Reported measurements

## K4P2O7
Measured results
melting point: 1092 °C

## Ho2GeSe5 (congruent)
Measured results
melting point: 1060 °C

## Pt2Al3
Measured results
melting point: 1521 °C

## TiS (dissociates above 1000 C)
Measured results
melting point: 1780 °C

## Al
Measured results
melting point: 663 °C

## Rb2PbCl4 (incongruent)
Measured results
melting point: 448 °C

## ScRe2 (P63/mmc, MgZn2 type)
Measured results
melting point: 2035 °C

## YbBr3
Measured results
melting point: 956 °C

## Eu
Measured results
melting point: 830 °C

## SrAl2Si2O8 (C2/c, monocelsian)
Measured results
melting point: 1650 °C

## Mn3Si (incongruent (peritectic))
Measured results
melting point: 1075 °C

## Pd0.472Cu0.528 (solidus)
Measured results
melting point: 1200 °C

## As2S3 (red high-temperature modification)
Measured results
melting point: 327 °C

## H4P2O7 (Form I)
Measured results
melting point: 54.3 °C

## Ga3LaSnS7 (monoclinic, incongruent)
Measured results
melting point: 807 °C

## Mn3P (incongruent (peritectic))
Measured results
melting point: 1105 °C

## Ce2C3 (cubic)
Measured results
melting point: 1505 °C

## Na2S2O3(H2O)5 (melts in its water of hydration)
Measured results
melting point: 48 °C

## Hg (solid)
Measured results
melting point: -38 °C

## P4O10 (R3c, trigonal, metastable molecular)
Measured results
melting point: 422 °C

## Te2OF10 (sample originally reported as Te2F10)
Measured results
melting point: -34 °C

## K0.70Sn2.70Bi11.30Se20 (monoclinic, congruent)
Measured results
melting point: 676 °C

## KReO4 (tetragonal)
Measured results
melting point: 555 °C

## SeO3
Measured results
melting point: 120 °C

## Ho2GeB4O11
Measured results
melting point: 1124 °C

## UO2 (approximate)
Measured results
melting point: 2880 °C

## Cs11O3 (incongruent)
Measured results
melting point: 52.5 °C

## UN
Measured results
melting point: 2847 °C

## P3N3Cl6 (cyclic trimer)
Measured results
melting point: 114 °C

## HfC
Measured results
melting point: 3950 °C

## NbO (NaCl type)
Measured results
melting point: 1945 °C

## CeTi2O6 (brannerite type, incongruent, approximate, in air)
Measured results
melting point: 1400 °C